Measured properties

formula & method & formation enthalpy [kcal/mol] \\
\hline
PuBe13 (298 K) & experiment & -35.7 \\
ZnO (wurtzite) & experiment & -83.2 \\
CuSO4(H2O)5 & experiment & -545.34 \\
Bi2Se3 (free-energy function of solid estimated, 298 K) & experiment & -33.9 \\
Fe3O4 (298 K) & experiment & -270.8 \\
LaI3 (298 K) & experiment & -160 \\
Ca(N3)2 (298 K) & experiment & 3.5 \\
PuS (298 K) & experiment & -105 \\
H2SiO3 (298 K) & experiment & -270.7 \\
ZnBr2(H2O)2 (298.15 K) & experiment & -224 \\
Ca3N2 (298 K) & experiment & -108.2 \\
Ca2Al2SiO7 (gehlenite, 298 K) & experiment & -957.1 \\